CdS (P63mc, wurtzite, isothermal) by measurement -> elastic constant C12 49 GPa
AuCd (bcc, ordered) by measurement -> elastic constant C12 82.9 GPa
MgF2 (P42/mnm, sellaite) by measurement -> elastic constant C12 89.5 GPa
CaCO3 (R-3c, calcite, 298 K) by measurement -> elastic constant C12 59.7 GPa